Task: give the experimental result for Ir3Si5 (approximate, undoped, from intrinsic conduction, high-temperature resistivity).
Answer: band gap 1.2 eV